Laboratory data

According to lab measurements, In2O3 (Ia-3, cubic bixbyite) has an optical gap of 3.8 eV.